Measured properties

Cu2O (cubic) | lab-measured | density 6.1 g/cm³
LiNdP4O12 (C2/c, monoclinic) | lab-measured | density 3.4 g/cm³
KAlSi3O8 (monoclinic (moonstone)) | lab-measured | density 2.5 g/cm³
CaSe (Fm-3m, B1) | lab-measured | density 3.8 g/cm³
SiO2 (α-cristobalite, high-temperature cubic form, 573 K) | lab-measured | density 2.2 g/cm³
LiCl | lab-measured | density 2.1 g/cm³
KFe2S3 (Cmcm, rasvumite, calculated from cell) | lab-measured | density 3 g/cm³
CaCuSi4O10 (cuprorivaite) | lab-measured | density 3.1 g/cm³